Reported measurements

## Te2Br (Pnma, observed density)
Experimental results
density: 5.6 g/cm³

## NiSO4 (Cmcm, orthorhombic (I), X-ray density)
Experimental results
density: 4 g/cm³

## PbCl(OH) (C2/m, paralaurionite)
Experimental results
density: 6.3 g/cm³

## Ag2S (β, acanthite)
Experimental results
density: 7.3 g/cm³

## LiTe3 (P-3c1, trigonal)
Experimental results
density: 5.5 g/cm³

## CsBr (298 K)
Experimental results
density: 4.5 g/cm³

## NiAl2O4 (Fd-3m, spinel)
Experimental results
density: 4.5 g/cm³

## TiO2 (P42/mnm, rutile, specific gravity)
Experimental results
density: 4.3 g/cm³